## SiO2 (quartz)
Experimental results
piezoelectric coefficient d14: -0.67 pC/N

## KH2PO4 (293 K)
Experimental results
piezoelectric coefficient d14: 1.4 pC/N

## ZnS (F-43m, zincblende)
Experimental results
piezoelectric coefficient d14: 3.2 pC/N

## SiO2 (α-quartz, right-handed quartz, 298 K)
Experimental results
piezoelectric coefficient d14: -0.727 pC/N

## GaSb (F-43m, zincblende, 300 K)
Experimental results
piezoelectric coefficient d14: 2.9 pC/N